Laboratory data

As measured, Fe3O4 (magnetite) is found to have a saturation moment per atom of 0.583 μB.
As measured, Co (Fm-3m, film, fcc, interior of epitaxial film on Cu(001), surface and interface contributions separated, extrapolated to 0 K, 0 K) is found to have a saturation moment per atom of 1.73 μB.
Ni0.548Pd0.452 (extrapolated to 0 K) was studied experimentally, and its saturation moment per atom equals 0.57 μB.
As measured, Ni0.879Pd0.121 (extrapolated to 0 K) is found to have a saturation moment per atom of 0.6 μB.
GdAl1.55Ni0.45 (4.2 K) was studied experimentally, and its saturation moment per atom equals 2.02 μB.
As measured, Y2Fe17N2.4 (R-3m, Th2Zn17 type) is found to have a saturation moment per atom of 1.75 μB.
ZrZn2 (low temperature) was studied experimentally, and its saturation moment per atom equals 0.0567 μB.
Sr2FeMoO6 (tetragonal double perovskite, low temperature, reduced by Fe/Mo antisite defects) was studied experimentally, and its saturation moment per atom equals 0.36 μB.
Y3Co0.60Fe3.80Si0.60O12 (Ia-3d, garnet, extrapolated to infinite field and 0 K, 0 K) was studied experimentally, and its saturation moment per atom equals 0.116 μB.
Cd0.8In0.2Co0.2Cr1.8S4 (Fd-3m, spinel) was studied experimentally, and its saturation moment per atom equals 0.567 μB.
ErNi4B (at 6 T, 4.2 K) was studied experimentally, and its saturation moment per atom equals 1.28 μB.
As measured, Ni0.8Fe0.2 (fcc, spontaneous magnetization at 124 K, 124 K) is found to have a saturation moment per atom of 1.1 μB.
Cu2MnAl (Fm-3m, L2_1) was studied experimentally, and its saturation moment per atom equals 0.95 μB.
As measured, Nd2Co9.8Fe4.2B (293 K) is found to have a saturation moment per atom of 1.69 μB.
As measured, MnCoGe (Pnma, TiNiSi type) is found to have a saturation moment per atom of 1.38 μB.
Er0.4Pr1.6Co13Fe3Mn (R-3m, Th2Zn17 type, 4.2 K) was studied experimentally, and its saturation moment per atom equals 1.631 μB.
As measured, Tb3Fe27.2V1.8H5.2 (C2/m, powder, 4.2 K) is found to have a saturation moment per atom of 0.618 μB.
Sr1.1La0.6Ba0.3FeMoO6 (Fm-3m, polycrystal, cubic double perovskite, 21.5% Fe/Mo antisite disorder) was studied experimentally, and its saturation moment per atom equals 0.166 μB.
As measured, Fe65Al35 (disordered alloy, per Fe atom, 5 K) is found to have a saturation moment per atom of 1.04 μB.
As measured, Y2Fe14B (tetragonal R2Fe14B, 300 K) is found to have a saturation moment per atom of 1.62 μB.
LaKMnMoO6 (P222, polycrystal, orthorhombic double perovskite, spontaneous magnetization, 10 K) was studied experimentally, and its saturation moment per atom equals 0.325 μB.
As measured, Li0.5Fe2Cr0.5O4 (spinel) is found to have a saturation moment per atom of 0.231 μB.
As measured, ErAl1.76Ni0.24 (4.2 K) is found to have a saturation moment per atom of 2.38 μB.
As measured, Ni0.4Zn0.6Fe2O4 (Fd-3m, spinel) is found to have a saturation moment per atom of 0.743 μB.
MnV2O4 (spinel, 4.2 K) was studied experimentally, and its saturation moment per atom equals 0.3 μB.
As measured, Pr2Co13Fe4 (77 K) is found to have a saturation moment per atom of 1.82 μB.
As measured, Gd2Co7B3 (P6/mmm) is found to have a saturation moment per atom of 0.817 μB.
As measured, Fe0.252Pd0.748 (0 K) is found to have a saturation moment per atom of 0.97 μB.
ErCo11Ti (I4/mmm, ThMn12 type, 77 K) was studied experimentally, and its saturation moment per atom equals 0.577 μB.
Pr2Co14Mn3 (293 K) was studied experimentally, and its saturation moment per atom equals 1.31 μB.
As measured, Ca2FeReO6 (P21/c, double perovskite, at 5 T, 4.2 K) is found to have a saturation moment per atom of 0.22 μB.
Co2NbAl (at 4.2 or 5 K) was studied experimentally, and its saturation moment per atom equals 0.338 μB.